Experimental results

| compound | density [g/cm³], measured |
|---|---|
| (NiO)0.176(ZnO)0.323(Fe2O3)0.501 (ceramic, sintered, porosity below 1%) | 5.3 |
| P (white, 298 K) | 1.8 |
| PtHg2 (PtHg2 type, tetragonal, calculated from lattice parameters) | 16 |
| SiC (hexagonal, 300 K) | 3.2 |
| KAlSi3O8 (feldspar) | 2.5 |
| MgB2 (P6/mmm, powder, AlB2 type, calculated from lattice constants) | 2.6 |
| ZnF2(Pb5(CrO4)3SiO4)2 (P-1, hemihedrite, directly measured) | 6.4 |
| NaCa2Si3O8(OH) (pectolite, natural, Horokanai, Japan) | 2.9 |